Laboratory data

Experiment gives Ce (approximate, 295 K) a resistivity of 80 μΩ cm.
Experiment gives Ru (cph, in the basal plane, 293.15 K) a resistivity of 7.29 μΩ cm.
Experiments find that Mg (conductivity, rounded to one figure) has a resistivity of 5 μΩ cm.
Experiments find that In (A6) has a resistivity of 8.37 μΩ cm.
Experiment gives Ni3Al (polycrystal, annealed, residual resistivity 1.64 uohm cm, 300 K) a resistivity of 32.7 μΩ cm.
Experiments find that Pu (ideal, residual resistivity subtracted, 80 K) has a resistivity of 153 μΩ cm.
Experiment gives Nb (273 K) a resistivity of 12.5 μΩ cm.
Experiment gives Mg (150 K) a resistivity of 1.84 μΩ cm.
Experiment gives Th a resistivity of 14.7 μΩ cm.
Experiments find that Cu0.480Ni0.520 (polycrystal, 293 K) has a resistivity of 50.05 μΩ cm.
Experiments find that Al (conductor-grade wire, 293 K) has a resistivity of 2.8 μΩ cm.
Experiments find that Fe0.990Ni0.010 (99 wt% Fe, 100 K) has a resistivity of 3.32 μΩ cm.
Experiment gives Sn (tetragonal, in the basal plane, 293 K) a resistivity of 9.9 μΩ cm.
Experiment gives Pt (bulk value) a resistivity of 10.7 μΩ cm.
Experiment gives Pr (hexagonal, 295 K) a resistivity of 66.7 μΩ cm.
Experiments find that NbC0.92 (cubic, 298 K) has a resistivity of 77 μΩ cm.